Cs (Im-3m, bcc) | measured | density 1.91 g/cm³
KHS | measured | density 1.7 g/cm³
Cd3Sb2 | measured | density 7.07 g/cm³
BiAsO4 (I41/a, tetrarooseveltite, scheelite type, from X-ray cell) | measured | density 7.64 g/cm³
NaCa2(SiO3)3H (P-1, pectolite, given as specific gravity) | measured | density 2.9 g/cm³
NdNa5(WO4)4 (I41/a, tetragonal) | measured | density 5.43 g/cm³
Cu3(AsO4)2 (lammerite) | measured | density 5.18 g/cm³
CaMgAl(PO4)2(OH)(H2O)4 (Pbca, overite, measured specific gravity) | measured | density 2.53 g/cm³
Al (polycrystal, A-95 commercial-purity aluminium) | measured | density 2.7 g/cm³
Mn (electrolytic 99.9%) | measured | density 7.4 g/cm³
CsMnBr3 (P63/mmc, CsNiCl3 type) | measured | density 4.33 g/cm³
Cu2CdSnTe4 (monoclinic) | measured | density 6.14 g/cm³
KMgCl3(H2O)6 (carnallite, typical value for natural mineral) | measured | density 1.6 g/cm³
BeAl2O4 (chrysoberyl, printed as specific gravity) | measured | density 3.7 g/cm³
SnS (orthorhombic, 298 K) | measured | density 5.22 g/cm³
CdTiO3 (orthorhombic, 298 K) | measured | density 6.5 g/cm³
BiOF (P4/nmm, zavaritskite, measured specific gravity) | measured | density 9 g/cm³
Mo3Si (Pm-3n, A15, from lattice constants) | measured | density 8.97 g/cm³
Li3As (P63/mmc, Na3As type) | measured | density 2.42 g/cm³
Pb (approximate value) | measured | density 11.4 g/cm³
Ca2Sn (273 K) | measured | density 3.47 g/cm³
RuBr3 (Pmmn, X-ray density) | measured | density 5.34 g/cm³
TaSe2 (α) | measured | density 8.6 g/cm³
Bi2O3 (α (bismite)) | measured | density 9.371 g/cm³